Measurements on Ag2MoO4 (298 K) yield a standard entropy of 213 J/(mol K).
Measurements on Ba (298 K) yield a standard entropy of 62 J/(mol K).
Measurements on SiC (beta cubic, 298 K) yield a standard entropy of 17 J/(mol K).
By experiment, one obtains for TiCl3 (trigonal, 298 K) a standard entropy of 140 J/(mol K).
By experiment, one obtains for CrNH4(SO4)2(H2O)12 (cubic) a standard entropy of 715 J/(mol K).
Measurements on Ag9TlTe5 (298 K) yield a standard entropy of 810 J/(mol K).
By experiment, one obtains for LiAlSiO4 (eucryptite, 298.15 K) a standard entropy of 104 J/(mol K).
By experiment, one obtains for Se (gray) a standard entropy of 42 J/(mol K).
Measurements on Th7Rh3 (hexagonal, 298 K) yield a standard entropy of 389 J/(mol K).
By experiment, one obtains for UO3 (γ, 298.15 K) a standard entropy of 99 J/(mol K).
By experiment, one obtains for Al (298.15 K) a standard entropy of 28 J/(mol K).
By experiment, one obtains for HgS (298.15 K) a standard entropy of 88 J/(mol K).
Measurements on SnSO4 (298.15 K) yield a standard entropy of 138 J/(mol K).
By experiment, one obtains for PbSO4 (298 K) a standard entropy of 150 J/(mol K).
By experiment, one obtains for AuSe (monoclinic, 298 K) a standard entropy of 81 J/(mol K).
By experiment, one obtains for Al(OH)3 (gibbsite, 298 K) a standard entropy of 68 J/(mol K).
Measurements on HfI4 (cubic, 298 K) yield a standard entropy of 270 J/(mol K).
Measurements on ZnO (P63mc, wurtzite) yield a standard entropy of 44 J/(mol K).
By experiment, one obtains for La2Te3 (298 K) a standard entropy of 223 J/(mol K).
By experiment, one obtains for NaBH4 (298 K) a standard entropy of 101 J/(mol K).
Measurements on CoSO4 (orthorhombic) yield a standard entropy of 118 J/(mol K).
By experiment, one obtains for Bi (298 K) a standard entropy of 57 J/(mol K).
By experiment, one obtains for S (monoclinic, S298 - S0, excluding residual entropy at 0 K, 298 K) a standard entropy of 33 J/(mol K).
Measurements on GeS2 (298 K) yield a standard entropy of 87 J/(mol K).